| formula | unit cell, measured |
|---|---|
| LaSF (P4/nmm, PbClF type) | a = 4.02 Å, c = 6.99 Å |
| Pb5S2I6 (monoclinic) | a = 14.28 Å |